Laboratory data

When NbS2Cl2 (NbS2Cl2 type, monoclinic, C2/m cell) is measured, the unit cell is c = 6.698 Å. Researchers measured PbO (β (yellow, massicot), 300 K) and found that its unit cell is a = 5.891 Å, b = 5.489 Å, c = 4.755 Å. Researchers measured K2Mg(SO4)2(H2O)4 (leonite) and found that its unit cell is a = 11.769 Å, b = 9.539 Å, c = 9.889 Å. Researchers measured KFe3(SO4)2(OH)6 (jarosite, natural) and found that its unit cell is a = 7.304 Å, c = 17.268 Å. Researchers measured CsHgBr3 (Pm-3m, cubic perovskite type (E21)) and found that its unit cell is a = 5.78 Å. When Se (β, monoclinic) is measured, the unit cell is a = 12.766 Å, b = 8.056 Å, c = 9.269 Å. Researchers measured Mn2SiO4 (olivine, Pbnm setting) and found that its unit cell is a = 4.902 Å, b = 10.596 Å, c = 6.257 Å. Researchers measured NdMg0.5Ti0.5O3 (perovskite, pseudocubic subcell, cube root of volume per formula unit) and found that its unit cell is a = 3.9 Å. Researchers measured SnSe (α) and found that its unit cell is a = 11.5 Å, b = 4.15 Å, c = 4.45 Å. When CeIrGe3 (I4mm, BaNiSn3 type) is measured, the unit cell is c = 10.024 Å. Researchers measured ZrMo2 (Fd-3m, polycrystal, C15 Laves) and found that its unit cell is a = 7.59 Å. Researchers measured TmGaZnO4 (R-3m, (1,1)-type) and found that its unit cell is a = 3.43 Å, c = 25.07 Å.